Measured properties

formula & method & elastic constant C13 [GPa] \\
\hline
Mg0.85Fe0.15SiO3 (orthopyroxene, orthopyroxene, 85% enstatite) & experiment & 57.3 \\
BaSO4 (barite, 298 K) & experiment & 32 \\
GdAlO3 (orthorhombic perovskite, orthorhombic axes, Pbnm setting) & experiment & 154 \\
PbMg0.2367Nb0.4733Ti0.29O3 ([001] poled, constant field) & experiment & 104 \\
SiC (P63mc, 6H) & experiment & 50 \\
NaBi(MoO4)2 (I41/a, scheelite type) & experiment & 35.65 \\
Se (trigonal, 298 K) & experiment & 25.2 \\
La3Ga5.5Ta0.5O14 (langasite type) & experiment & 103.36 \\
Sn (white tin, tetragonal, 288 K) & experiment & 44 \\
(Pb0.94Sr0.06)(Ti0.47Zr0.53)O3 (ceramic, poled ceramic, constant field) & experiment & 74.3 \\
Ti (P63/mmc, hcp, 298 K) & experiment & 67.16 \\
TiO2 (P42/mnm, rutile) & experiment & 140 \\
SiO2 (α (trigonal), 298 K) & experiment & 12.6 \\
(NH4)2SO4 (293 K) & experiment & 15.8 \\
NaBi(MoO4)2 (scheelite type) & experiment & 35.65 \\
Cd (hexagonal, 298 K) & experiment & 37.5 \\
H2O (ice (hexagonal)) & experiment & 5.6 \\
Zr & experiment & 65 \\
NaMgF3 (perovskite, 298 K) & experiment & 45 \\
CaSO4 (orthorhombic, 298 K) & experiment & 15.2 \\
Al2O3 (300 K) & experiment & 116 \\
SiO2 (α-quartz, constant electric field) & experiment & 11.91 \\
NH4H2AsO4 & experiment & 16.5 \\
Be (hexagonal, 293 K) & experiment & 14 \\